Values from experiment

compound, source, unit cell
Y2SiO5 (monoclinic C), measured, "a = 14.458 Å, b = 6.749 Å, c = 10.422 Å"